Measured properties

By experiment, one obtains for LiPb (Pm-3m, powder, CsCl (B2) type) a unit cell of a = 3.529 Å.